{"formula": "Ag", "source": "experimental", "heat capacity [J/(mol K)]": 25.73}
{"formula": "(CdSO4)3(H2O)8 (298 K)", "source": "experimental", "heat capacity [J/(mol K)]": 639.8}
{"formula": "Pt (298 K)", "source": "experimental", "heat capacity [J/(mol K)]": 26.5}
{"formula": "Zn", "source": "experimental", "heat capacity [J/(mol K)]": 24.4}
{"formula": "NaF", "source": "experimental", "heat capacity [J/(mol K)]": 49.2}
{"formula": "S (β, monoclinic)", "source": "experimental", "heat capacity [J/(mol K)]": 23.6}
{"formula": "Y2Zr2O7 (298 K)", "source": "experimental", "heat capacity [J/(mol K)]": 215.03}
{"formula": "Ni (mean over the range, 273 to 373 K)", "source": "experimental", "heat capacity [J/(mol K)]": 26.5}
{"formula": "NaAl3Si3O10(OH)2 (paragonite (ordered), 298 K)", "source": "experimental", "heat capacity [J/(mol K)]": 321.5}
{"formula": "Ge33As12Se55 (amorphous)", "source": "experimental", "heat capacity [J/(mol K)]": 2220}
{"formula": "Fe3Al2Si3O12 (almandine, 298.15 K)", "source": "experimental", "heat capacity [J/(mol K)]": 343.29}
{"formula": "MgAl2O4 (Fd-3m, spinel, mean over range, 288 to 320 K)", "source": "experimental", "heat capacity [J/(mol K)]": 116}
{"formula": "Y2O3 (α, 298 K)", "source": "experimental", "heat capacity [J/(mol K)]": 102.8}
{"formula": "Ag (298 K)", "source": "experimental", "heat capacity [J/(mol K)]": 25.7}
{"formula": "SiO2 (crII, crystalline, low-temperature phase, 298.15 K)", "source": "experimental", "heat capacity [J/(mol K)]": 44.602}
{"formula": "CuFe2O4 (ceramic, 295.91 K)", "source": "experimental", "heat capacity [J/(mol K)]": 148.3}
{"formula": "Er (298 K)", "source": "experimental", "heat capacity [J/(mol K)]": 28.16}
{"formula": "Ga (298 K)", "source": "experimental", "heat capacity [J/(mol K)]": 26.1}
{"formula": "PbBr2 (Pnma, C23, 298 K)", "source": "experimental", "heat capacity [J/(mol K)]": 80.12}
{"formula": "PuC0.84 (300 K)", "source": "experimental", "heat capacity [J/(mol K)]": 47.09}
{"formula": "CsCl (Pm-3m, B2, 298 K)", "source": "experimental", "heat capacity [J/(mol K)]": 52.63}
{"formula": "FeCO3 (R-3c, siderite, 298 K)", "source": "experimental", "heat capacity [J/(mol K)]": 82.08}
{"formula": "C (Fd-3m, diamond, standard conditions)", "source": "experimental", "heat capacity [J/(mol K)]": 6.03}
{"formula": "ZrCl2 (R3m, trigonal, 298 K)", "source": "experimental", "heat capacity [J/(mol K)]": 72.6}
{"formula": "ZrF4 (300 K)", "source": "experimental", "heat capacity [J/(mol K)]": 103.8}
{"formula": "Sn (on cooling, 323 K)", "source": "experimental", "heat capacity [J/(mol K)]": 27.4}
{"formula": "Sb (rhombohedral, 273 to 373 K)", "source": "experimental", "heat capacity [J/(mol K)]": 25}
{"formula": "Si (mean over 0 to 100 °C, 273 to 373 K)", "source": "experimental", "heat capacity [J/(mol K)]": 19.1}
{"formula": "Al", "source": "experimental", "heat capacity [J/(mol K)]": 24.69}
{"formula": "SiO2 (P42/mnm, stishovite, 298 K)", "source": "experimental", "heat capacity [J/(mol K)]": 42.93}
{"formula": "CdS", "source": "experimental", "heat capacity [J/(mol K)]": 47.38}
{"formula": "Ca (mean over 0-100 C, 273 to 373 K)", "source": "experimental", "heat capacity [J/(mol K)]": 25.2}